Laboratory data

Nb (Im-3m, bcc, 293 K) by measurement -> longitudinal speed of sound 5100 m/s
LiNbO3 (R3c, along Z) by measurement -> longitudinal speed of sound 7332.8 m/s
Mg (mean value) by measurement -> longitudinal speed of sound 5770 m/s
Ti (293 K) by measurement -> longitudinal speed of sound 6260 m/s
NaCN (Fm-3m, cubic, NaCl type (NaCN I), along [110], 473 K) by measurement -> longitudinal speed of sound 3632 m/s
Ni (approximate typical value, 298 K) by measurement -> longitudinal speed of sound 5600 m/s
Al by measurement -> longitudinal speed of sound 6390 m/s
Ag (along [100]) by measurement -> longitudinal speed of sound 3440 m/s
Zn4Si2O7(OH)2(H2O) (hemimorphite, near a-c plane; along = direction cosines, along [0.817,-0.008,-0.576], 298 K) by measurement -> longitudinal speed of sound 5637 m/s
Pb (typical value) by measurement -> longitudinal speed of sound 2200 m/s
UO2 (ceramic) by measurement -> longitudinal speed of sound 5180 m/s
Mg0.44Fe0.56O (magnesiowustite, isotropic average from single-crystal constants) by measurement -> longitudinal speed of sound 7312 m/s